Values from experiment

As measured, Sr(BrO3)2(H2O) is found to have a unit cell of a = 8.87 Å, b = 7.61 Å, c = 9.37 Å.
K2Pd3S4 (hexagonal) was studied experimentally, and its unit cell equals a = 6.12 Å, c = 25.57 Å.
CoFe2O4 (Fd-3m, spinel) was studied experimentally, and its unit cell equals a = 8.43 Å.
As measured, Sr2GeS4 is found to have a unit cell of a = 8.23 Å, b = 6.73 Å, c = 6.67 Å.
NiSO4(H2O)7 (morenosite) was studied experimentally, and its unit cell equals a = 11.77 Å, b = 12.02 Å, c = 6.76 Å.
As measured, (UO2)8O2(OH)12(H2O)12 (schoepite) is found to have a unit cell of a = 14.34 Å, b = 16.81 Å, c = 14.73 Å.
FeGe2 (I4/mcm, CuAl2 type) was studied experimentally, and its unit cell equals a = 5.9 Å.
As measured, PbS (Fm-3m, NaCl type) is found to have a unit cell of a = 5.93 Å.
Mg2Er (P63/mmc, MgZn2 type) was studied experimentally, and its unit cell equals c = 9.71 Å.
As measured, LaFeO3 (powder, orthoferrite) is found to have a unit cell of a = 5.56 Å, b = 7.86 Å, c = 5.55 Å.
As measured, Tl2Ba2CuO6 (rounded value) is found to have a unit cell of c = 23 Å.
FeOOH (goethite) was studied experimentally, and its unit cell equals a = 10 Å.
Ge2Bi2Te5 (cubic, metastable phase, 87 K) was studied experimentally, and its unit cell equals a = 6.09 Å.
As measured, Cu0.255Zn0.745 (Pm-3m, δ, 873 K) is found to have a unit cell of a = 3 Å.
As measured, HfSiO4 (I41/amd, hafnon) is found to have a unit cell of a = 6.57 Å, c = 5.96 Å.
Yb2RuH6 (Fm-3m, H6RuSr2 type) was studied experimentally, and its unit cell equals a = 7.25 Å.